Reported measurements

Measurements on Bi2WO6 (powder, 4f5/2, C 1s at 284.8 eV, for W) yield a core-level binding energy of 37.6 eV.

Measurements on Mo (3s1/2, for Mo) yield a core-level binding energy of 505 eV.

By experiment, one obtains for EuSO4 (3d3/2, Eu(II) signal, relative to vacuum level, for Eu) a core-level binding energy of 1160.6 eV.

Measurements on Ag (3s, for Ag) yield a core-level binding energy of 719.4 eV.

By experiment, one obtains for TlBa2CaCu2O7 (3d5/2, for Ba) a core-level binding energy of 778.8 eV.

Measurements on Cu2O (film, cuprite, 2p3/2, in TiO2/Cu2O composite film on wood, for Cu) yield a core-level binding energy of 932.9 eV.

Measurements on In2S3 (3d5/2, for In) yield a core-level binding energy of 444.4 eV.

By experiment, one obtains for Al2O3 (film, 2p, 0.4 nm interlayer in HfO2 gate stack on Si, shifted by interface dipole and band bending, for Al) a core-level binding energy of 75.36 eV.